- FeS2 (Pa-3, pyrite, average P-wave velocity of mineral): longitudinal speed of sound (experimental) 8000 m/s
- Al (mean value): longitudinal speed of sound (experimental) 6300 m/s
- Ge (Fd-3m, diamond, along [001], 293 K): longitudinal speed of sound (experimental) 4914 m/s
- H2O (polycrystal, ice, natural Antarctic ice sheet, upper refracting layer, field measurement, 244.75 K): longitudinal speed of sound (experimental) 3855 m/s
- Sr (Fm-3m, α (Cu type, fcc)): longitudinal speed of sound (experimental) 2780 m/s
- Al: longitudinal speed of sound (experimental) 6402 m/s
- Sb (rhombohedral, 293 K): longitudinal speed of sound (experimental) 3140 m/s
- LiNbO3 (R3c, along 36° Y): longitudinal speed of sound (experimental) 7300 m/s
- Al (293 K): longitudinal speed of sound (experimental) 6300 m/s
- Zr (hexagonal, 298 K): longitudinal speed of sound (experimental) 4650 m/s
- Al (approximate, rounded value): longitudinal speed of sound (experimental) 6000 m/s
- Zn (rolled, 298 K): longitudinal speed of sound (experimental) 4170 m/s